Reported measurements

In the laboratory, TbVO3 (perovskite) shows a Néel temperature of 110 K.

According to lab measurements, PrBa2Cu3O6.9 (Pr sublattice ordering) has a Néel temperature of 17 K.